Experimental results

composition & method & refractive index \\
\hline
Ca2P2O7 (at 589 nm, α, least principal value) & experiment & 1.584 \\
MgF2 (at 213.86 nm, in the basal plane, 292.65 K) & experiment & 1.4157 \\
RbH2AsO4 (at 694 nm, along c, 293 K) & experiment & 1.5 \\
KAlSi3O8 (P-1, at 589 nm, microcline, middle principal value) & experiment & 1.523 \\
Ge (Fd-3m, at 9720 nm, diamond, 300 K) & experiment & 4.0034 \\
YF3 (at 10000 nm) & experiment & 1.42 \\
Ge (film, evaporated film) & experiment & 3.8 \\
KH2PO4 (at 365.3 nm, tetragonal, along c, 298 K) & experiment & 1.4843 \\